When ZnLa2Se4 (calculated from X-ray cell) is measured, the density is 5.68 g/cm³.

When SnO (tP4) is measured, the density is 6.45 g/cm³.

Researchers measured Ti3Al (DO19) and found that its density is 4.28 g/cm³.

When Be (P63/mmc, hexagonal close-packed, 1273 K) is measured, the density is 1.756 g/cm³.

When Fe is measured, the density is 7.89 g/cm³.

Researchers measured Sm2O2S and found that its density is 6.87 g/cm³.

Researchers measured Cs2Hg6S7 (215 K) and found that its density is 6.789 g/cm³.

When Li2TeCl6(H2O)6 (298 K) is measured, the density is 2.305 g/cm³.

When AgFe2S3 (Pmmn, argentopyrite, directly measured) is measured, the density is 4.25 g/cm³.

When Tl4GeSe4 (monoclinic, X-ray density) is measured, the density is 7.644 g/cm³.

When CaF2 (fluorite, specific gravity of mineral) is measured, the density is 3.2 g/cm³.

When Be2(OH)(BO3) (Pbca, hambergite, calculated from X-ray cell) is measured, the density is 2.365 g/cm³.

When Ag1.1Hg0.9 (schachnerite, hexagonal) is measured, the density is 13.38 g/cm³.

Researchers measured Cs2O and found that its density is 4.65 g/cm³.

Researchers measured SiC (ceramic, mixed 4H and 6H, sintered with 1.5 wt% C added, about 0.6 wt% O in powder) and found that its density is 3.21 g/cm³.

When LuCl3 (monoclinic, 298 K) is measured, the density is 3.98 g/cm³.